The conduction band of PbGeS₃ lies 2.57 eV above its valence band. What is the band gap of Tl₂GeTe₅? It is 0.17 eV.